PbMo6Se8 (R-3, Chevrel phase) | lab-measured | electron–phonon coupling constant 0.64
Nb3Sn (Pm-3n, A15) | lab-measured | electron–phonon coupling constant 1.67
Hf0.5Zr0.5V2 (McMillan) | lab-measured | electron–phonon coupling constant 1.02
Ru | lab-measured | electron–phonon coupling constant 0.47
Mg (recommended thermodynamic lambda) | lab-measured | electron–phonon coupling constant 0.35
Mo0.5Tc0.5 (bcc, from Tc and Debye temperature, mu* = 0.13 assumed, McMillan) | lab-measured | electron–phonon coupling constant 0.91
Tl | lab-measured | electron–phonon coupling constant 0.8
Nb (tunnelling) | lab-measured | electron–phonon coupling constant 1.01
Mo (Im-3m, bcc) | lab-measured | electron–phonon coupling constant 0.41
C8KHg (from measured Tc and Debye temperature, Coulomb pseudopotential 0.1 assumed, McMillan) | lab-measured | electron–phonon coupling constant 0.45
V (bcc, tunnelling) | lab-measured | electron–phonon coupling constant 0.83
Mo (Im-3m, bcc, from McMillan equation with mu* = 0.13, McMillan) | lab-measured | electron–phonon coupling constant 0.41